Measured properties

As measured, ZrOS (four Zr-S bonds of sevenfold coordination, for Zr-S) is found to have a bond length of 2.62 Å.